By experiment, one obtains for Ba7.77Al15.16Si31.07 (polycrystal, clathrate, 298 K) a density of 3.2 g/cm³.
By experiment, one obtains for PbFe6(SO4)4(OH)12 (R-3m, plumbojarosite, natural mineral, about 1% impurities) a density of 3.665 g/cm³.
By experiment, one obtains for CoGe1.5Se1.5 (skutterudite-type, 298 K) a density of 6.65 g/cm³.
Measurements on SrCa0.5Os0.5O3 (perovskite, from unit-cell volume) yield a density of 6.018 g/cm³.
By experiment, one obtains for SiO2 (amorphous, vitreous silica, Corning 7940, high hydroxyl synthetic silica) a density of 2.202 g/cm³.
Measurements on Y70Al30 (amorphous) yield a density of 4.1 g/cm³.
By experiment, one obtains for MgAl2O4 (spinel, theoretical density) a density of 3.54 g/cm³.
By experiment, one obtains for FeI2 (hexagonal) a density of 5.31 g/cm³.
Measurements on KAlSi3O8 (P-1, microcline, natural gem, specific gravity) yield a density of 2.56 g/cm³.
By experiment, one obtains for As2S3 (orpiment, specific gravity of mineral) a density of 3.48 g/cm³.
By experiment, one obtains for Zn4Si2O7(OH)2(H2O) (Imm2, hemimorphite, calculated from unit cell) a density of 3.484 g/cm³.
Measurements on Cu (from specific gravity) yield a density of 8.91 g/cm³.
By experiment, one obtains for NaKThF6 (P-3, calculated from X-ray cell) a density of 4.985 g/cm³.
By experiment, one obtains for NaI (Tl-doped, 298 K) a density of 3.67 g/cm³.
By experiment, one obtains for CaBe2(PO4)2 (Pmmm, hurlbutite, directly measured, natural mineral) a density of 2.877 g/cm³.
Measurements on K14Al14Si14O56(H2O)28 (zeolite H, fully hydrated zeolite) yield a density of 2.18 g/cm³.
Measurements on Lu2SiO5 (C2/c, Ce-doped) yield a density of 7.4 g/cm³.
By experiment, one obtains for TiO2 (tetragonal, 298 K) a density of 4.23 g/cm³.
By experiment, one obtains for SrTiO3 (Pm-3m, ceramic, cubic perovskite, X-ray (theoretical) density from measured unit cell volume) a density of 5.118 g/cm³.
Measurements on Si3N4 (amorphous, film) yield a density of 3.11 g/cm³.
By experiment, one obtains for Be (commercially pure, 293 K) a density of 1.8 g/cm³.
Measurements on OsO2 (brown crystals, 294.6 K) yield a density of 11.37 g/cm³.
By experiment, one obtains for Al2O3 (sapphire, rounded value) a density of 4 g/cm³.
By experiment, one obtains for KF (240 K) a density of 2.5377 g/cm³.
By experiment, one obtains for Rb2KRhF6 (Fm-3m, powder, elpasolite) a density of 4.01 g/cm³.
Measurements on Al2Si2O5(OH)4 (kaolinite, pigment, specific gravity) yield a density of 2.6 g/cm³.
By experiment, one obtains for Zn4Be3Si3O12S (genthelvite, natural crystal) a density of 3.59 g/cm³.
By experiment, one obtains for Mg(OH)2 a density of 2.37 g/cm³.
By experiment, one obtains for Li2SO4 (II, 298 K) a density of 2.221 g/cm³.
By experiment, one obtains for Pd (0 K) a density of 12.132 g/cm³.
By experiment, one obtains for Bi2Te2.7Se0.3 (polycrystal, bulk sample, no Bi2S3 added) a density of 7.73 g/cm³.
By experiment, one obtains for KMnCl3(H2O)2 (P-1) a density of 2.22 g/cm³.